{"formula": "Sb7S8Br2(AlCl4)3 (orthorhombic, calculated from X-ray cell, 100 K)", "source": "measured", "density [g/cm³]": 3.349}
{"formula": "Pu (C2/m, β, body-centered monoclinic, high-temperature phase)", "source": "measured", "density [g/cm³]": 17.7}
{"formula": "LiZn0.5Mn1.5O4 (spinel, ordered structure)", "source": "measured", "density [g/cm³]": 4.495}
{"formula": "MgNH4PO4(H2O)6 (struvite, given as specific gravity)", "source": "measured", "density [g/cm³]": 1.715}